Values from experiment

compound, source, melting point [°C]
Ba2SiO4, experimental, 1760
"La3Ga5SiO14 (P321, langasite)", experimental, 1470